Measured properties

formula, source, monoclinic angle β [°]
Mg5(CO3)4(OH)2(H2O)4 (hydromagnesite), experimental, 115